Laboratory data

[measured] CeOs4Sb12 (skutterudite, for Ce, 0.1 K): ordered moment = 0.07 μB
[measured] La2NiMnO6 (ceramic, double perovskite, for Ni): ordered moment = 1.9 μB
[measured] NdFeO3 (for Fe, 1.5 K): ordered moment = 4.24 μB
[measured] Pr2Fe14B (P42/mnm, 4f site, for Pr, 77 K): ordered moment = 2.6 μB
[measured] HoFeO3 (orthorhombic perovskite, for Fe): ordered moment = 4.6 μB
[measured] SrCoO3 (Pm-3m, cubic perovskite, high-pressure synthesis, for Co): ordered moment = 2.5 μB
[measured] HgCr2S4 (Fd-3m, for Cr, 4.2 K): ordered moment = 2.71 μB
[measured] TmRh4B4 (maximum ordered moment, modulated structure, for Tm, along [010]): ordered moment = 6.6 μB
[measured] MnBi (P63/mmc, NiAs type, for Mn): ordered moment = 3.95 μB
[measured] ErNi2B2C (low temperature, squared-up magnetic structure, for Er): ordered moment = 7.19 μB
[measured] UAs2 (for U): ordered moment = 1.61 μB
[measured] Mn0.88Pd1.12 (P4/mmm, CuAuI type, for Mn, 298 K): ordered moment = 4.4 μB